Experimental results

Q: What magnetic order has been measured for CoS2?
A: ferromagnetic.

Q: What magnetic order has been measured for Er0.8Pr0.2 (polycrystal)?
A: ferromagnetic.

Task: give the experimental result for Ni0.825P0.175 (amorphous, weak homogeneous ferromagnet).
Answer: magnetic order ferromagnetic

Q: What magnetic order has been measured for Pd0.32Pt0.18Mn0.50 (P4/mmm, L1_0)?
A: antiferromagnetic.

Q: What magnetic order has been measured for Fe2Ti (P63/mmc, MgZn2 type (C14), pure state, ferromagnetic when contaminated with oxygen)?
A: antiferromagnetic.

Task: give the experimental result for Sr4Ru3O10.
Answer: magnetic order ferromagnetic

Q: What magnetic order has been measured for DySb (Fm-3m, NaCl type, type-II, zero field, tetragonally distorted below transition)?
A: antiferromagnetic.

Task: give the experimental result for SmFeO3 (Pnma, with weak ferromagnetic moment).
Answer: magnetic order antiferromagnetic

Q: What magnetic order has been measured for CaGd2Mn2Ge3O12 (Ia-3d, garnet)?
A: ferrimagnetic.

Task: give the experimental result for NaMn7O12 (weak ferromagnetism from spin canting).
Answer: magnetic order antiferromagnetic

Q: What magnetic order has been measured for Ba2CoWO6 (perovskite)?
A: antiferromagnetic.